Measurements on CrI3 (298 K) yield a density of 5.32 g/cm³.